Reported measurements

Q: What unit cell has been measured for Ho2(OH)4SO4 (powder)?
A: a = 13.858 Å, b = 3.576 Å, c = 6.226 Å.